Experimental results

Al6(PO4)2(PO3OH)2(OH)8(H2O)4 (P-1, planerite, measured specific gravity) | measured | density 2.68 g/cm³